Values from experiment

Ni (for W, 1373 to 1548 K) by measurement -> diffusion prefactor D0 1.13 cm²/s
Ag0.987Pb0.013 (for Ag, 973 to 1073 K) by measurement -> diffusion prefactor D0 0.7 cm²/s
NiO (impurity diffusion, for Mg, 1073 to 1973 K) by measurement -> diffusion prefactor D0 0.0092 cm²/s
Ag (lattice self-diffusion, for Ag) by measurement -> diffusion prefactor D0 0.67 cm²/s
Si (for O, 773 to 1573 K) by measurement -> diffusion prefactor D0 0.21 cm²/s
GaAs (for Au) by measurement -> diffusion prefactor D0 0.001 cm²/s
Fe (fcc, for Be, 1373 to 1623 K) by measurement -> diffusion prefactor D0 0.1 cm²/s
MgO (for Be) by measurement -> diffusion prefactor D0 1.99e-05 cm²/s
W (polycrystal, for Fe, 1213 to 1513 K) by measurement -> diffusion prefactor D0 0.014 cm²/s
Fe (for H, 1173 to 1673 K) by measurement -> diffusion prefactor D0 0.012 cm²/s
Nb (bcc, dilute limit, lowest of three temperature ranges, for H) by measurement -> diffusion prefactor D0 9e-05 cm²/s
Ni (for H, 473 to 693 K) by measurement -> diffusion prefactor D0 0.00522 cm²/s
Si (intrinsic doping, wet O2 ambient, oxidation-enhanced, for B) by measurement -> diffusion prefactor D0 0.0322 cm²/s
Ti3Al (P63/mmc, D0_19, for Ga) by measurement -> diffusion prefactor D0 0.63 cm²/s
Cu (fcc, for Ge) by measurement -> diffusion prefactor D0 0.2 cm²/s
PbSe (Fm-3m, rock-salt, doped with 0.5 mol% Bi2Se3, for Pb, 673 to 1073 K) by measurement -> diffusion prefactor D0 0.0428 cm²/s
Th (polycrystal, α, for Th, 993 to 1153 K) by measurement -> diffusion prefactor D0 395 cm²/s
PbS (for Se) by measurement -> diffusion prefactor D0 1.41e-06 cm²/s
Pb (fcc, for Pb) by measurement -> diffusion prefactor D0 1.37 cm²/s
Al (fcc, for Zn) by measurement -> diffusion prefactor D0 0.119 cm²/s
Al (polycrystal, for Cs, 453 to 573 K) by measurement -> diffusion prefactor D0 0.0104 cm²/s
CaF2 (Fm-3m, fluorite type, for F) by measurement -> diffusion prefactor D0 134 cm²/s
Ag (for Ag, 773 to 1173 K) by measurement -> diffusion prefactor D0 0.44 cm²/s
Ni (Fm-3m, fcc, for Ni) by measurement -> diffusion prefactor D0 2.22 cm²/s
Fe (γ, for C) by measurement -> diffusion prefactor D0 0.1 cm²/s
Cu (for Zn, 878 to 1322 K) by measurement -> diffusion prefactor D0 0.34 cm²/s
Ag (for Ag) by measurement -> diffusion prefactor D0 0.12 cm²/s
Ti0.1U0.9 (γ, chemical interdiffusion, for Ti-U, 1223 to 1348 K) by measurement -> diffusion prefactor D0 0.011 cm²/s
CaAl2Si4O12(H2O)6 (chabazite, self-diffusion, for H2O) by measurement -> diffusion prefactor D0 0.12 cm²/s
Fe (Im-3m, α (bcc), for Mo) by measurement -> diffusion prefactor D0 3.467 cm²/s
Au (for Au, 1073 to 1293 K) by measurement -> diffusion prefactor D0 0.16 cm²/s
Pt (fcc, for Pt) by measurement -> diffusion prefactor D0 0.33 cm²/s